Values from experiment

By experiment, one obtains for CaS (Fm-3m, rocksalt, 298 K) a unit cell of a = 5.67 Å.